Laboratory data

Nb0.32Re0.68 (I-43m, α-Mn type (χ phase)) | lab-measured | unit cell a = 9.73 Å
K2Mo15S19 (R-3c) | lab-measured | unit cell a = 9.36 Å, c = 56.22 Å
KTaO3 (Pm-3m, cubic perovskite) | lab-measured | unit cell a = 3.988 Å
ScSi (CrB type) | lab-measured | unit cell a = 3.99 Å, b = 9.86 Å
Pd4GaAs (hexagonal) | lab-measured | unit cell a = 9.2 Å, c = 3.7 Å
Ca2SiO4 (larnite, monoclinic) | lab-measured | unit cell a = 5.48 Å, b = 6.76 Å, c = 9.28 Å
K2(UO2)2(PO4)2(H2O)6 (P4/nmm, meta-ankoleite) | lab-measured | unit cell a = 6.993 Å, c = 8.891 Å
Pb2Sb2O7(H2O) (Fd-3m, bindheimite, pyrochlore type) | lab-measured | unit cell a = 10.4 Å
CuHo3GeSe7 (hexagonal) | lab-measured | unit cell c = 6.061 Å
Ca4Si6O15(OH)2(H2O)5 (anomalous 11 Å tobermorite, kenotobermorite-4O (MDO1)) | lab-measured | unit cell a = 11.265 Å, b = 7.386 Å, c = 44.97 Å
Hg3O2Cl2 | lab-measured | unit cell a = 7.16 Å, b = 6.87 Å, c = 6.86 Å
SrAl2O4 (hexagonal, 1073 K) | lab-measured | unit cell a = 8.926 Å, c = 8.498 Å
Cu2ZnGeS4 (I-42m, stannite, 300 K) | lab-measured | unit cell a = 5.342 Å, c = 10.513 Å
P4S3 (orthorhombic) | lab-measured | unit cell c = 13.65 Å
Na3.41Eu2.59AlSb4 (hexagonal, 200 K) | lab-measured | unit cell a = 10.127 Å, c = 7.845 Å
BeS (cubic) | lab-measured | unit cell a = 4.86 Å
Sr4Nb4O14 | lab-measured | unit cell a = 3.954 Å, b = 26.767 Å, c = 5.696 Å
Co(NH3)6(SeO4)Br (K2PtCl6 type) | lab-measured | unit cell a = 10.63 Å
FeNi2S4 (Fd-3m, violarite) | lab-measured | unit cell a = 9.51 Å
Zr (P63/mmc, hcp, 298 K) | lab-measured | unit cell a = 3.22 Å
Ag3Pb10Sb8As11S40 (barikaite) | lab-measured | unit cell c = 24.905 Å
K6Fe4Se8 (orthorhombic) | lab-measured | unit cell a = 16.326 Å, b = 8.211 Å, c = 15.928 Å
TmTe (Fm-3m, NaCl structure) | lab-measured | unit cell a = 6.33 Å
K4Na4Al8Si8O32(H2O)10 (powder, amicite) | lab-measured | unit cell c = 9.899 Å